Values from experiment

When Ca(PO3)2 is measured, the heat of fusion is 56.97 kJ/mol.
When TiO2 is measured, the heat of fusion is 67 kJ/mol.
Researchers measured Sb (R-3m, A7) and found that its heat of fusion is 19.7 kJ/mol.
Researchers measured Tl2SnS3 and found that its heat of fusion is 43.2 kJ/mol.
Researchers measured SbCl3 and found that its heat of fusion is 12.7 kJ/mol.
When Mo (bcc) is measured, the heat of fusion is 37.48 kJ/mol.
When ClF3 (solid, at triple point) is measured, the heat of fusion is 7.612 kJ/mol.
When Fe3O4 (cubic) is measured, the heat of fusion is 138.07 kJ/mol.
When Tl2S is measured, the heat of fusion is 12 kJ/mol.
When Au (Fm-3m, fcc) is measured, the heat of fusion is 12.68 kJ/mol.
When Li2Si2O5 is measured, the heat of fusion is 53.8 kJ/mol.
When SnO is measured, the heat of fusion is 27.7 kJ/mol.
When ScCl3 is measured, the heat of fusion is 67.67 kJ/mol.
Researchers measured H2O (ice, 273.15 K) and found that its heat of fusion is 6.01 kJ/mol.
When HNO3 (solid) is measured, the heat of fusion is 10.5 kJ/mol.
Researchers measured Cu2Se and found that its heat of fusion is 18 kJ/mol.